{"formula": "Au", "source": "measured", "work function [eV]": 5.1}